Measured properties

Ag2BaSnS4 (orthorhombic) by measurement -> unit cell a = 6.88 Å
Sr (Fm-3m, fcc, 298 K) by measurement -> unit cell a = 6.08 Å
Al2SiO5 (andalusite, natural, Mn-free) by measurement -> unit cell a = 7.8 Å, b = 7.9 Å, c = 5.56 Å
KDyP4O12 (β) by measurement -> unit cell a = 7.84 Å, b = 12.28 Å, c = 10.62 Å
CePO4 (monazite) by measurement -> unit cell a = 6.76 Å, b = 6.97 Å, c = 6.45 Å
MnCl2 (R-3m, C19) by measurement -> unit cell a = 3.69 Å, c = 17.51 Å
EuOs4As12 (Im-3, filled skutterudite) by measurement -> unit cell a = 8.55 Å
Al3Mn (orthorhombic) by measurement -> unit cell b = 12.47 Å
CoBr2 (R-3m, CdCl2 type, 706 K) by measurement -> unit cell a = 3.76 Å, c = 18.73 Å
FePt (P4/mmm, film, L1_0, annealed, strained in FePt/Au multilayer) by measurement -> unit cell a = 3.88 Å
Sr(Fe0.5Os0.5)O3 ((NH4)3FeF6 type) by measurement -> unit cell a = 7.85 Å
FeGe2 (I4/mcm, CuAl2 type) by measurement -> unit cell a = 5.91 Å, c = 4.95 Å
NaCl(H2O)2 (hydrohalite) by measurement -> unit cell a = 6.33 Å, b = 10.12 Å, c = 6.5 Å
Ti3Se4 (Cr3S4 type, body-centred I2/m cell) by measurement -> unit cell a = 6.4 Å, b = 3.57 Å, c = 12.04 Å
Sr(Co0.33Sb0.67)O3 (Fm-3m, (NH4)3FeF6 structure, ordered perovskite) by measurement -> unit cell a = 7.99 Å
Tm (P63/mmc, hcp) by measurement -> unit cell a = 3.52 Å, c = 5.56 Å
W2Zr (Fd-3m, C15) by measurement -> unit cell a = 7.62 Å
SrAl12O19 (300 K) by measurement -> unit cell c = 21.78 Å
PdS (P42/m, B34 type) by measurement -> unit cell c = 6.61 Å
Nd1.855Ce0.145CuO3.95 (ceramic, annealed 40 h in argon, weak impurity peaks) by measurement -> unit cell a = 3.95 Å, c = 12.09 Å
UBe12.65Ga0.35 (as cast) by measurement -> unit cell a = 10.28 Å
BaGeOS2 (orthorhombic) by measurement -> unit cell a = 4.89 Å
BaCrO3 (P63/mmc, 14H) by measurement -> unit cell a = 5.65 Å, c = 32.47 Å
Bi2Al4O9 (powder, mullite-type) by measurement -> unit cell a = 7.72 Å, b = 8.11 Å, c = 5.69 Å
LiInCr4O8 (F-43m, cubic breathing pyrochlore spinel) by measurement -> unit cell a = 8.42 Å
Y (Im-3m, bcc, high-temperature phase) by measurement -> unit cell a = 4.08 Å
Gd3Ni7B2 (P63/mmc, 298 K) by measurement -> unit cell a = 5.12 Å
K3In(PO4)2 (monoclinic, alternative cell, b and c interchanged) by measurement -> unit cell a = 15.64 Å, b = 11.19 Å, c = 9.7 Å
(NH3)2(H2O) (orthorhombic, 178 K) by measurement -> unit cell a = 8.41 Å, b = 8.41 Å, c = 5.33 Å
CaFe2O4 (orthorhombic) by measurement -> unit cell a = 9.23 Å, b = 10.7 Å, c = 3.02 Å
Gd3Co (Fe3C type) by measurement -> unit cell a = 7.05 Å, b = 9.54 Å, c = 6.32 Å
YB2 (hexagonal) by measurement -> unit cell a = 3.3 Å, c = 3.84 Å